Reported measurements

| composition | bulk modulus [GPa], measured |
|---|---|
| FeS2 (Pa-3, pyrite, from elastic constants) | 148 |
| Zn (hexagonal, Reuss value from single-crystal elastic constants, 600 K) | 57 |
| Sb (trigonal, Reuss value from single-crystal elastic constants, 295 K) | 40 |
| Fe0.575Ni0.425 (paramagnetic-state modulus) | 129 |
| W (isotropic average from single-crystal elastic constants, 300 K) | 311 |
| KCl (from single-crystal elastic constants, 80 K) | 19 |
| SiO2 (amorphous, 298 K) | 37 |
| ZnAl2O4 (Fd-3m, powder, spinel, isothermal, 2nd-order Birch-Murnaghan fit, K'=4 fixed, 1100 K) | 132 |
| KBr (from cubic single-crystal elastic constants, 298 K) | 15 |
| Mn2SiO4 (adiabatic, isotropic average, 300 K) | 129 |
| Gd3Ga5O12 (Ia-3d, garnet) | 171 |
| V2AlC (MAX phase) | 201 |
| NaF (Fm-3m, rock salt, adiabatic, from single-crystal elastic constants, 298 K) | 48 |
| MgSiO3 (perovskite) | 247 |
| C (Fd-3m, diamond, natural isotopic composition, 1.1% 13C) | 445 |
| Ta | 186 |
| CaSnO3 | 163 |
| Pb0.795Tl0.205 (from single-crystal elastic constants, 100 K) | 44 |
| Pt (Fm-3m, fcc, derived from single-crystal elastic constants, 298 K) | 283 |
| HfO2 (Pnma, PbCl2 type) | 340 |
| Mg2Si2O6 (Pbca, orthoenstatite, from data below 4 GPa) | 96 |
| CaWO4 (I41/a, scheelite, isothermal, K' fixed at 4, 298 K) | 68 |
| KAl(SeO4)2(H2O)12 (alum, from single-crystal elastic constants, 298 K) | 14 |
| ZnFe2O4 (Fd-3m, franklinite, spinel, isothermal, K' fixed at 4, 298 K) | 180 |